Experimental results

- MnSiO3 (at 589 nm, rhodonite, least principal value): refractive index (lab-measured) 1.73